compound, source, Pockels coefficient [pm/V]
"Na3Li(CrO4)2(H2O)6 (at 600 nm, r22, unclamped)", experimental, 0.77
"NH4Cl (solid, r41)", experimental, 1.5